Values from experiment

When ZnCl2 is measured, the melting point is 317 °C. When Tl2LaBr5 (1% Ce-doped) is measured, the melting point is 556 °C. Researchers measured Pd0.5Ag0.5 and found that its melting point is 1290 °C. When La3Ni is measured, the melting point is 515 °C. When IF7 (triple point, slightly above 1 atm) is measured, the melting point is 6.5 °C. When YSiO2N (hexagonal K-phase, wollastonite type, approximate) is measured, the melting point is 1900 °C. When NH4CdCl3 (incongruent) is measured, the melting point is 289 °C. Researchers measured CsI (Tl-doped scintillator) and found that its melting point is 620 °C.